Measured properties

SiC (β (fcc)) was studied experimentally, and its unit cell equals a = 4.36 Å.
Si (boron-doped, 1e19 cm-3) was studied experimentally, and its unit cell equals a = 5.429 Å.
As measured, NaPrTiO4 (P4/nmm) is found to have a unit cell of a = 3.769 Å, c = 12.94 Å.
Na3V(PO3)3N (P213, cubic) was studied experimentally, and its unit cell equals a = 9.44 Å.
Ce(HPO4)2 (powder, triclinic cell) was studied experimentally, and its unit cell equals a = 13.594 Å, b = 8.466 Å, c = 8.971 Å.
Pb8Cd(BO3)6 (R-3) was studied experimentally, and its unit cell equals a = 9.558 Å, c = 18.67 Å.
MgGaMnO4 (Fd-3m, spinel) was studied experimentally, and its unit cell equals a = 8.364 Å.
SmOCl (P4/nmm, PbFCl type) was studied experimentally, and its unit cell equals a = 3.982 Å, c = 6.721 Å.
As measured, NaSrPO4 is found to have a unit cell of a = 9.27 Å, c = 7.95 Å.
Li4MnSn2Se7 (monoclinic) was studied experimentally, and its unit cell equals a = 18.126 Å, b = 7.221 Å, c = 10.74 Å.
As measured, CaCo4Sb11Sn (Im-3, filled skutterudite) is found to have a unit cell of a = 9.063 Å.
As measured, Al2O3 (R-3c, corundum, room temperature or extrapolated to static limit) is found to have a unit cell of a = 4.76 Å, c = 12.99 Å.
As measured, In2Se3 (α, hexagonal) is found to have a unit cell of c = 19.24 Å.
K2Ca(CO3)2 (R-3m, bütschliite) was studied experimentally, and its unit cell equals a = 5.38 Å, c = 18.12 Å.
Cs2S6 (triclinic) was studied experimentally, and its unit cell equals a = 11.53 Å, b = 9.17 Å, c = 4.67 Å.
As measured, ZrSe3 is found to have a unit cell of b = 3.75 Å, c = 9.44 Å.
AgTlSe (TiNiSi type) was studied experimentally, and its unit cell equals a = 7.476 Å, b = 4.638 Å, c = 8.39 Å.
As measured, ZrOS (P213) is found to have a unit cell of a = 5.696 Å.
YbCo4Ge2 (P42/mnm, ZrFe4Si2 type) was studied experimentally, and its unit cell equals a = 7.236 Å, c = 3.761 Å.
MgCl2 was studied experimentally, and its unit cell equals a = 3.632 Å, c = 17.795 Å.
Sn0.8Ge0.2Te (SnS type, 110 K) was studied experimentally, and its unit cell equals a = 11.95 Å, b = 4.3 Å, c = 4.51 Å.
As measured, Zn2SnO4 (Fd-3m, spinel) is found to have a unit cell of a = 8.7 Å.
As measured, Fe3O4 (Fd-3m, H1_1 (spinel type)) is found to have a unit cell of a = 8.42 Å.
Na2S2 (P-62m, α, Na2O2 type) was studied experimentally, and its unit cell equals a = 7.629 Å, c = 5.394 Å.
As measured, PtAs2 (Pa-3, sperrylite, pyrite type) is found to have a unit cell of a = 5.94 Å.
NaY9(SiO4)6O2 (P63/m, apatite) was studied experimentally, and its unit cell equals a = 9.334 Å, c = 6.759 Å.
HgBr2 (orthorhombic) was studied experimentally, and its unit cell equals a = 4.629 Å, b = 6.814 Å, c = 12.475 Å.
LiAlSiO4 (R-3, H1_3 type) was studied experimentally, and its unit cell equals a = 13.53 Å, c = 9.04 Å.
CrTaO4 (P42/mnm, rutile) was studied experimentally, and its unit cell equals a = 4.626 Å, c = 3.009 Å.
As measured, Ag2HgI4 (α, high-temperature modification) is found to have a unit cell of a = 6.383 Å.
Zn2InTe3I (cubic) was studied experimentally, and its unit cell equals a = 6.121 Å.
CeCo4B4 (P42/nmc, 298 K) was studied experimentally, and its unit cell equals c = 7.081 Å.